{"formula": "Nb (bcc)", "source": "experimental", "bulk modulus [GPa]": 170}
{"formula": "Sr3GaSb3", "source": "experimental", "bulk modulus [GPa]": 39.4}